Laboratory data

[lab-measured] YFe10.6V1.4 (I4/mmm, ThMn12 type): Curie temperature = 577 K